Reported measurements

As measured, Al0.44Ga0.56As (GaAs-like mode) is found to have a zone-centre TO phonon of 262.9 cm⁻¹.
MgO (film, cubic) was studied experimentally, and its zone-centre TO phonon equals 400 cm⁻¹.
ZnSe (zincblende) was studied experimentally, and its zone-centre TO phonon equals 205 cm⁻¹.
NaF was studied experimentally, and its zone-centre TO phonon equals 244 cm⁻¹.
As measured, RbI (Fm-3m, rock-salt) is found to have a zone-centre TO phonon of 74.3 cm⁻¹.
RbCl (Fm-3m, film, NaCl structure, 90 K) was studied experimentally, and its zone-centre TO phonon equals 125 cm⁻¹.
As measured, Al0.30Ga0.70As (GaAs-like mode) is found to have a zone-centre TO phonon of 265.2 cm⁻¹.
As measured, GaN (P63mc, polycrystal, wurtzite, E1 (symmetry presumed)) is found to have a zone-centre TO phonon of 563 cm⁻¹.
As measured, MgO (two-oscillator Lorentz fit) is found to have a zone-centre TO phonon of 413.7 cm⁻¹.
KCl (low temperature) was studied experimentally, and its zone-centre TO phonon equals 151 cm⁻¹.
As measured, C (Fd-3m, diamond, isotopically enriched 13C, degenerate TO/LO, approximate, 298 K) is found to have a zone-centre TO phonon of 1282 cm⁻¹.
BN (polycrystal, cubic, 298 K) was studied experimentally, and its zone-centre TO phonon equals 1065 cm⁻¹.
As measured, KI is found to have a zone-centre TO phonon of 103 cm⁻¹.
KBr was studied experimentally, and its zone-centre TO phonon equals 118 cm⁻¹.
CuI (zincblende, 40 K) was studied experimentally, and its zone-centre TO phonon equals 133 cm⁻¹.
GaP (300 K) was studied experimentally, and its zone-centre TO phonon equals 366 cm⁻¹.